Experimental results

- (NH4)2Cr2O7 (298 K): formation enthalpy (lab-measured) -1807 kJ/mol
- PtBr4 (rhombic, 298 K): formation enthalpy (lab-measured) -140.6 kJ/mol
- Mn7C3 (298 K): formation enthalpy (lab-measured) -112.2 kJ/mol
- S (monoclinic, 298 K): formation enthalpy (lab-measured) 0.3 kJ/mol
- LiAlH4: formation enthalpy (lab-measured) -116 kJ/mol
- KHF2 (298 K): formation enthalpy (lab-measured) -920 kJ/mol
- PbSO4 (anglesite, 298 K): formation enthalpy (lab-measured) -920 kJ/mol
- SrBr2 (298 K): formation enthalpy (lab-measured) -717.97 kJ/mol
- Co(OH)2 (pink, precipitated, 298 K): formation enthalpy (lab-measured) -539.7 kJ/mol
- InCl (cubic): formation enthalpy (lab-measured) -186 kJ/mol
- Cd(OH)2 (298 K): formation enthalpy (lab-measured) -560.7 kJ/mol
- Fe0.9Ni2.1S4 (violarite, 298 K): formation enthalpy (lab-measured) -378 kJ/mol